formula	refractive index (experimental)
K2(UO2)2(Si2O5)3(H2O)4 (at 589 nm, weeksite, least principal value)	1.596
AlF(OH)2 (at 589 nm, greatest principal value)	1.567